| Material | $E_g$ (eV) |
|---|---|
| K2SnAs2S6 | 1.89 |
| SnTa3 | 0 |
| Pb0.8Sn0.2Te | 0.2 |
| K2Cu2Sn2Se6 | 1.04 |